{"formula": "ZnO (along c)", "source": "measured", "piezoelectric coefficient e33 [C/m²]": 1.2}